Experimental results

composition	bulk modulus (experimental) [GPa]
K2CuF4 (tetragonal, adiabatic, Hill average of single-crystal constants, 298 K)	37.63
MgCO3 (R-3c, calcite type, adiabatic, Hill average of single-crystal stiffnesses, 298 K)	113.8
SiO2 (P42/mnm, stishovite (rutile structure), adiabatic, 298 K)	316
Ta (isothermal, 298 K)	200
H2O (amorphous, high-density amorphous ice, 77 K)	9.9
SrO (Fm-3m, rocksalt, adiabatic)	88
Ta2N	360
NaCl (Fm-3m, NaCl structure, Murnaghan fit to 45 kbar)	23.23
Na	7.24
Al (isothermal, 100 K)	78.4
Fe0.947O (wüstite, isothermal)	154
NaBr (Fm-3m, rocksalt, isothermal, from compiled elastic constants, 298 K)	19.45
CaO	109
CO2 (Pa-3, adiabatic, 80 K)	7.34
Be3Al2Si6O18 (beryl, adiabatic, isotropic average, 298 K)	181
NaCl	23
SiO2 (amorphous, fused silica, Corning 7940)	36.9
Kr (solid, 77 K)	2.15
Au (isothermal, 240 K)	169.6
GaN	200
Sm (298 K)	36
RbI (cubic, from single-crystal elastic constants, 293 K)	11.2
YBa2Cu4O8 (adiabatic)	120
Fe2SiO4 (α (olivine), isothermal, 300 K)	135.9